Experimental results

In the laboratory, Zn0.85Cd0.15Se (type I, with Zn0.84Mn0.16Se) shows a size of the conduction band offset of 208 meV. According to lab measurements, Ga0.47In0.53As (with Al0.48In0.52As) has a size of the conduction band offset of 500 meV. In the laboratory, In0.53Ga0.47As (lattice-matched, type I, approximate, with InP) shows a size of the conduction band offset of 250 meV. According to lab measurements, In0.53Ga0.47As (with In0.52Al0.48As) has a size of the conduction band offset of 520 meV.